LiGaO2 | experimental | piezoelectric coefficient d32 -2.4 pC/N